Experimental results

formula, source, work function [eV]
"Mo (film, capacitor top electrode)", measured, 4.64
"Ba (W0 in W = W0 + alpha T, extrapolated to 0 K)", measured, 2.5
TiSi2 (approximate mid-value of reported values), measured, 4
"Ni (Fm-3m, fcc)", measured, 5
"Cr (polycrystal, preferred literature value)", measured, 4.4
"W ((100) face, from Richardson plot)", measured, 4.56
"Cs (Im-3m, (111) face, bcc)", measured, 1.9
"CdTe (approximate value, p-type solar absorber)", measured, 5.7
"Pd (Richardson work function, not temperature-corrected)", measured, 4.99
"Pd (W0 in W = W0 + alpha T, extrapolated to 0 K)", measured, 4.99
USi2, measured, 3
"Re ((10-11) face, clean, thought reconstructed above 800 K; flat facet may raise measured value)", measured, 5.55
"MgO (effective work function at T, 1400 K)", measured, 3.1
"Rh (W0 in W = W0 + alpha T, extrapolated to 0 K)", measured, 4.8
"Fe (γ, Richardson value)", measured, 4.21
W, measured, 4.79